Experimental results

composition & method & unit cell \\
\hline
CaCe3(CO3)4F3 (B2S (4H)) & experiment & a = 7.05 Å, c = 75.36 Å \\
LaGaO3 (pseudocubic, pseudocubic cell) & experiment & a = 3.89 Å \\
GdB2 (P6/mmm, AlB2 type) & experiment & c = 3.94 Å \\
Bi4Ti3O12 (film, m = 3 bismuth-layer structure, c-axis oriented 400 nm film on MgO (001)) & experiment & c = 32.96 Å \\
Zn2HP3O10(H2O)6 & experiment & b = 10.658 Å, c = 8.391 Å \\
ZrFe1.96Al0.04 (Fd-3m, C15 (MgCu2 type), 293 K) & experiment & a = 7.087 Å \\
Rb (Im-3m, bcc, 298 K) & experiment & a = 5.699 Å \\
Co2TiO4 (Fd-3m, spinel) & experiment & a = 8.43 Å \\
MoS2 (P63/mmc, 2H, natural 2H+3R mixed-polytype sample) & experiment & c = 12.245 Å \\
GdNpO4 (Fm-3m, fluorite type) & experiment & a = 5.403 Å \\
BaMn0.33Ta0.67O3 (hexagonal ordered perovskite) & experiment & a = 5.819 Å, c = 7.127 Å \\
Ca0.12WO3 (cubic perovskite tungsten bronze) & experiment & a = 3.796 Å \\
Au0.754Cd0.246 (α1, ordered tetragonal) & experiment & a = 4.111 Å, c = 4.132 Å \\
Ni2PSn (T5, Ni2PSn type) & experiment & a = 12.814 Å \\
Se (trigonal, A8, 291 K) & experiment & a = 4.363 Å, c = 4.96 Å \\
CdP2 (β, tetragonal) & experiment & a = 5.283 Å \\
Li0.25Mn0.75Br1.75 (R-3m, powder, CdCl2 type, solid solution, hexagonal axes) & experiment & a = 3.889 Å, c = 19.051 Å \\
Li1.08Co0.2Ni0.8O2 (R-3m, powder, α-NaFeO2 type, nominal Li content) & experiment & a = 2.868 Å, c = 14.169 Å \\
YbCo5.6Ga6.4 (I4/mmm, ThMn12 type) & experiment & a = 8.411 Å, c = 5.07 Å \\
CeCo4B (P6/mmm, CeCo4B type) & experiment & a = 5 Å, c = 6.9 Å \\
CaAl2Si4O12(H2O)6 (chabazite) & experiment & a = 13.78 Å, c = 14.97 Å \\
Er3Co2Ge4 (Tb3Co2Ge4 type, monoclinic, gamma = 107.20 deg) & experiment & a = 10.459 Å, b = 7.938 Å, c = 4.148 Å \\
C (P63mc, graphite, hexagonal) & experiment & a = 2.456 Å, c = 6.696 Å \\
LaZn (Pm-3m, B2 (CsCl type)) & experiment & a = 3.75 Å \\